{"formula": "H4Fe(CN)6(H2SO4)5 (relative to metallic iron, for Fe, 80 K)", "source": "experimental", "isomer shift [mm/s]": -0.13}
{"formula": "BaCo0.2Zn0.2Ti0.4Fe11.2O19 (P63/mmc, polycrystal, M-type hexaferrite (magnetoplumbite), 12k' component, alpha-Fe calibration, for Fe, 298 K)", "source": "experimental", "isomer shift [mm/s]": 0.35}
{"formula": "Fe2.9Sn0.1O4 (powder, against CaSnO3 source at same temperature; magnetic pattern, Sn4+, for Sn, 80 K)", "source": "experimental", "isomer shift [mm/s]": 0.17}
{"formula": "MnPtSn (relative to BaSnO3 source at room temperature, for Sn, 394 K)", "source": "experimental", "isomer shift [mm/s]": 1.6}
{"formula": "Ba0.3Nd0.7CoO3 (pseudocubic, high-energy line, 57Co-doped sample as source, against 310 stainless steel, for Fe, 575 K)", "source": "experimental", "isomer shift [mm/s]": 0.2}
{"formula": "FeTiO3 (ilmenite, relative to sodium nitroprusside; ilmenite component in lunar fines, for Fe, 78 K)", "source": "experimental", "isomer shift [mm/s]": 1.4}
{"formula": "TeCl2 (relative to 125I/Cu source, for Te, 80 K)", "source": "experimental", "isomer shift [mm/s]": 1.3}
{"formula": "Eu1.5Y0.5PdSi3 (against SmF3 source, R1 site, for Eu, 2 K)", "source": "experimental", "isomer shift [mm/s]": -8.6}
{"formula": "Cu2CoSnSe4 (relative to BaSnO3 source, for Sn)", "source": "experimental", "isomer shift [mm/s]": 1.8}
{"formula": "Sc2Fe3Si5 (relative to Fe metal at room temperature, average over Fe sites, for Fe)", "source": "experimental", "isomer shift [mm/s]": 0.18}
{"formula": "Dy2Fe23B3 (relative to alpha-Fe, 48e2 site, sample listed as amorphous, for Fe, 298 K)", "source": "experimental", "isomer shift [mm/s]": -0.13}
{"formula": "LiFeNi3TeO8 (orthorhombic spinel-derived, octahedral B site, against 57Co in Rh, for Fe, 298 K)", "source": "experimental", "isomer shift [mm/s]": 0.24}
{"formula": "Os (69.6 keV line of 189Os, relative to 189Ir metal source, for Os)", "source": "experimental", "isomer shift [mm/s]": 0.008}
{"formula": "Eu (153Eu 103-keV transition, relative to Eu2O3, for Eu, 4.2 K)", "source": "experimental", "isomer shift [mm/s]": 10}
{"formula": "K2RuCl6 (relative to Ru metal, for Ru, 4.2 K)", "source": "experimental", "isomer shift [mm/s]": -0.31}
{"formula": "NpFe2 (Fd-3m, cubic Laves phase, relative to NpO2, for Np, 4.2 K)", "source": "experimental", "isomer shift [mm/s]": -18}